Laboratory data

Measurements on Na7F(AsO4)2(H2O)19 (Fd-3c) yield a unit cell of a = 28.12 Å.
By experiment, one obtains for Eu (Im-3m, bcc, 293 K) a unit cell of a = 4.61 Å.
By experiment, one obtains for Ca2Mg5Si8O22(OH)2 (tremolite, 298 K) a unit cell of a = 9.82 Å, b = 18.05 Å, c = 5.28 Å.
Measurements on Na85Ga85Si107O384 (Fd-3m, powder, faujasite) yield a unit cell of a = 25.24 Å.
Measurements on Al5SiN5O2 (12H) yield a unit cell of a = 3.03 Å, c = 32.82 Å.
By experiment, one obtains for Pd3Sn2 (P63/mmc, C7) a unit cell of a = 4.39 Å, c = 5.7 Å.
By experiment, one obtains for Cu5DyS4 (hexagonal Cu5RTe4 type) a unit cell of a = 11.65 Å, c = 6.45 Å.
Measurements on Eu2O2SO4 (powder, orthorhombic) yield a unit cell of b = 4.07 Å.
Measurements on Mg3Ag (hexagonal) yield a unit cell of a = 4.93 Å, c = 7.81 Å.
By experiment, one obtains for K6P6O18(KNO3)(H2O) a unit cell of a = 9.7 Å, b = 9.75 Å, c = 6.54 Å.
By experiment, one obtains for BaLu2CuO5 (powder, Pnma setting) a unit cell of a = 12.03 Å, b = 5.6 Å, c = 7.04 Å.
By experiment, one obtains for Cu2ZnGeS4 (tetragonal) a unit cell of c = 10.51 Å.
Measurements on Ag2HgI4 (α, B3 type) yield a unit cell of a = 6.38 Å.
Measurements on EuNd2S4 (I-43d, Th3P4 type) yield a unit cell of a = 8.61 Å.
By experiment, one obtains for K2GeF6 a unit cell of c = 9.27 Å.
By experiment, one obtains for Rb2SbBr6 (tetragonal, distorted K2PtCl6 type, 294 K) a unit cell of a = 7.57 Å, c = 10.83 Å.